Laboratory data

composition & method & unit cell \\
\hline
Be2SiO4 (phenacite) & experiment & a = 12.45 Å, c = 8.23 Å \\
TiSi2 (orthorhombic) & experiment & a = 8.236 Å, b = 4.773 Å, c = 8.523 Å \\
Na3Al16(SO4)2(PO4)10(OH)17(H2O)20 (peisleyite) & experiment & a = 13.31 Å, b = 12.62 Å, c = 23.15 Å \\
Ta4Fe2O (Fd-3m, eta (filled Ti2Ni type)) & experiment & a = 11.28 Å \\
Li2MoO4 (R-3, H1_3 type) & experiment & a = 14.24 Å \\
MgGa0.8Fe1.2O4 (Fd-3m, polycrystal, spinel, slowly cooled) & experiment & a = 8.321 Å \\
ThS & experiment & a = 5.683 Å \\
(La0.20Sm0.20Dy0.21Er0.20Nd0.19)2O3 (P63/mmc, polycrystal, H-type hexagonal, 2475 K) & experiment & a = 3.898 Å, c = 6.216 Å \\
Ni(OH)2 (hexagonal) & experiment & a = 3.12 Å \\
Mn3B0.5P0.5 (tetragonal) & experiment & a = 9.121 Å, c = 4.53 Å \\
TmPt2Al3 (powder, YPt2Al3 type) & experiment & a = 10.754 Å, b = 18.626 Å, c = 4.129 Å \\
Cs2NaNdBr6 (Fm-3m, cubic elpasolite (K2NaAlF6 type)) & experiment & a = 11.446 Å \\
InFeZn3O6 (R-3m, (1,3)-type) & experiment & a = 3.3 Å, c = 41.68 Å \\
Ag8SnSe6 (cubic, 473 K) & experiment & a = 11.12 Å \\
ZnFe2O4 (Fd-3m, ceramic, spinel, 295 K) & experiment & a = 8.45 Å \\
K2TiF6 (cubic, high-temperature phase, forms at 300-350 C) & experiment & a = 8.32 Å \\